Values from experiment

Task: give the experimental result for NH4H2AsO4 (I-42d, at 656 nm, tetragonal, along c).
Answer: refractive index 1.5186

Q: What refractive index has been measured for Si (diamond, 298 K)?
A: 3.5.

Task: give the experimental result for ZnS (P63mc, at 5000 nm, wurtzite, in the basal plane).
Answer: refractive index 2.25

Q: What refractive index has been measured for Si3N4 (at 589 nm, β, depends strongly on additives or impurities, least principal value)?
A: 2.05.

Q: What refractive index has been measured for NaAl(SO4)2(H2O)11 (at 589 nm, mendozite, artificial, water content uncertain (11-12 H2O), least principal value)?
A: 1.449.

Q: What refractive index has been measured for Cu2Ca2Si3O10(H2O)2 (at 589 nm, kinoite, middle principal value)?
A: 1.665.

Q: What refractive index has been measured for Al(OH)3 (at 589 nm, bayerite, mean index, precipitate dried at 110 C)?
A: 1.583.

Task: give the experimental result for As2O3 (isotropic (cubic)).
Answer: refractive index 1.755

Task: give the experimental result for ZnGeP2 (at 640 nm, along c, 300 K).
Answer: refractive index 3.5802

Task: give the experimental result for H2NaZn3(AsO4)3 (at 589 nm, middle principal value).
Answer: refractive index 1.753

Q: What refractive index has been measured for Au (at 550 nm, bulk metal)?
A: 0.34.

Q: What refractive index has been measured for MgSeO4(H2O)6 (at 589 nm, least principal value)?
A: 1.4856.

Q: What refractive index has been measured for Na2Mg3Si6O16(H2O)8 (at 589 nm, loughlinite, single value)?
A: 1.505.

Q: What refractive index has been measured for Ca(H2PO4)2(H2O) (at 589 nm, triclinic, middle principal value)?
A: 1.515.

Task: give the experimental result for CsSc(SO4)2 (P321, at 589 nm, trigonal, anhydrous alum type, in the basal plane).
Answer: refractive index 1.56

Q: What refractive index has been measured for TiO2 (film, approximate)?
A: 2.34.

Task: give the experimental result for KBr (at 4000 nm).
Answer: refractive index 1.533

Q: What refractive index has been measured for BaTiO3 (at 546 nm, along c)?
A: 2.37.

Q: What refractive index has been measured for Mg2UO2(CO3)3(H2O)18 (at 589 nm, least principal value)?
A: 1.455.

Task: give the experimental result for YVO4 (at 589 nm, zircon type, synthetic).
Answer: refractive index 1.98

Task: give the experimental result for HgGa2S4 (at 10400 nm, in the basal plane, 298 K).
Answer: refractive index 2.38

Task: give the experimental result for ZnO (P63mc, at 401.89 nm, wurtzite, near absorption edge, in the basal plane, 4.2 K).
Answer: refractive index 2.22

Q: What refractive index has been measured for H4(NH4)2Al2(PO4)4(H2O)1 (at 589 nm, least principal value)?
A: 1.565.

Task: give the experimental result for ZnO (at 1000 nm, hexagonal, along c).
Answer: refractive index 1.9589

Task: give the experimental result for Cr (at 162.9 nm, 298 K).
Answer: refractive index 0.66

Q: What refractive index has been measured for Zn4Si2O7(OH)2(H2O) (Imm2, at 589 nm, hemimorphite, middle principal value)?
A: 1.617.

Q: What refractive index has been measured for Zn2PO4(OH) (P-1, at 589 nm, tarbuttite, least principal value)?
A: 1.66.

Task: give the experimental result for CdTe (at 1150 nm, 293 K).
Answer: refractive index 2.7902

Task: give the experimental result for ZrSiO4 (at 589 nm, zircon, natural gem, colourless, Sri Lanka, greatest principal value).
Answer: refractive index 1.985

Task: give the experimental result for Na2Ca2(CO3)3 (Amm2, at 589 nm, shortite, least principal value).
Answer: refractive index 1.531

Q: What refractive index has been measured for NH4Al(SeO4)2(H2O)12 (at 589 nm)?
A: 1.4856.

Task: give the experimental result for ZrSiO4 (median index).
Answer: refractive index 1.95